As measured, As2S3 (amorphous, at 4000 nm) is found to have a refractive index of 2.39.
Sr2B11O16(OH)5(H2O) (at 589 nm, p-veatchite, middle principal value) was studied experimentally, and its refractive index equals 1.553.
Ca3ZrSi2O9 (P21/c, at 589 nm, baghdadite, least principal value) was studied experimentally, and its refractive index equals 1.652.
As measured, AgI (at 1318 nm, β, in the basal plane, 298 K) is found to have a refractive index of 2.104.
As measured, CaWO4 (at 589 nm, scheelite) is found to have a refractive index of 1.92.
Fe2SiO4 (at 589 nm, olivine, mean index) was studied experimentally, and its refractive index equals 1.865.
NH4NO3 (at 3333 nm, solid) was studied experimentally, and its refractive index equals 1.36.
As measured, GaAs (F-43m, at 1000 nm, zincblende, 300 K) is found to have a refractive index of 3.51.
As measured, TiO2 (film, at 633 nm) is found to have a refractive index of 2.3.
As measured, CdS (at 633 nm, hexagonal 6mm, along c) is found to have a refractive index of 2.477.
NaHF2 (at 589 nm, greatest principal value) was studied experimentally, and its refractive index equals 1.331.
As measured, SbBr3 (at 589 nm, orthorhombic, 298 K) is found to have a refractive index of 1.74.
As measured, YPO4 (at 589 nm, along c) is found to have a refractive index of 1.831.
As measured, Na6Mg(SO4)4 (P21/c, at 589 nm, vanthoffite, middle principal value) is found to have a refractive index of 1.488.
SrCO3 (at 589 nm, least principal value) was studied experimentally, and its refractive index equals 1.52.
ZnS (P63mc, at 10000 nm, wurtzite, in the basal plane) was studied experimentally, and its refractive index equals 2.2.
Cu(UO2)2(AsO4)2(H2O)8 (at 589 nm, metazeunerite, along c) was studied experimentally, and its refractive index equals 1.623.
Na8(AlSiO4)6SO4 (at 589 nm, noselite, isotropic) was studied experimentally, and its refractive index equals 1.5.
SiO2 (amorphous, at 1128.66 nm, 299 K) was studied experimentally, and its refractive index equals 1.449.
Mg5(CO3)4(OH)2(H2O)4 (at 589 nm, hydromagnesite, greatest principal value) was studied experimentally, and its refractive index equals 1.545.
As measured, KIO4 (at 589 nm) is found to have a refractive index of 1.63.
Al2O3 (at 435.8 nm, ruby, ruby, 0.05 wt% Cr, along c, 295 K) was studied experimentally, and its refractive index equals 1.7728.
As measured, KI (film, infrared) is found to have a refractive index of 1.62.
Rb3ZrF7 (at 589 nm) was studied experimentally, and its refractive index equals 1.424.